SiO2 (amorphous, fused quartz, 291 K) by measurement -> elastic constant C44 30.5 GPa
Fe3O4 (magnetite, 298 K) by measurement -> elastic constant C44 95.5 GPa
RbCl (90 K) by measurement -> elastic constant C44 4.92 GPa
Li2SO4 (fcc, 920 K) by measurement -> elastic constant C44 12 GPa
SrO by measurement -> elastic constant C44 56 GPa
ZrC (cubic, 298 K) by measurement -> elastic constant C44 159.3 GPa
W (Im-3m, bcc) by measurement -> elastic constant C44 163.13 GPa
Li (adiabatic, 195 K) by measurement -> elastic constant C44 9.6 GPa
GaAs (F-43m, zincblende, 300 K) by measurement -> elastic constant C44 59.9 GPa
ZnSe (cubic, 298 K) by measurement -> elastic constant C44 44.05 GPa
Cu (adiabatic, 293 K) by measurement -> elastic constant C44 75.6 GPa
LiIO3 (point group 6) by measurement -> elastic constant C44 18.2 GPa
NiAl (Pm-3m, B2, 1173 K) by measurement -> elastic constant C44 88.1 GPa
Li (Im-3m, bcc, 298 K) by measurement -> elastic constant C44 8.89 GPa
ZnS (F-43m, zinc blende, 298 K) by measurement -> elastic constant C44 41.2 GPa
(Fe0.08Ca0.85Mn0.07)3Al2Si3O12 (garnet) by measurement -> elastic constant C44 101.1 GPa